Experimental results

When Ru (hcp) is measured, the thermal conductivity is 1.1 W/(cm K).
When MgAl2O4 (Fd-3m, spinel, natural ruby spinel R-54, Cr, Fe, V and Zn impurities, 128.87 K) is measured, the thermal conductivity is 0.68 W/(cm K).
When C (diamond, CVD grown) is measured, the thermal conductivity is 24 W/(cm K).
When InAs (polycrystal, 500 K) is measured, the thermal conductivity is 0.12 W/(cm K).
When BeO (ceramic, sintered, bulk density 2.8 g/cm3, 573 K) is measured, the thermal conductivity is 0.84 W/(cm K).
Researchers measured TaGeSi (298 K) and found that its thermal conductivity is 0.21 W/(cm K).
Researchers measured C (graphite, pyrolytic graphite, in the basal plane, 800 K) and found that its thermal conductivity is 6.7 W/(cm K).
Researchers measured Ba8Ga16Ge30 (lattice part, 298 K) and found that its thermal conductivity is 0.016 W/(cm K).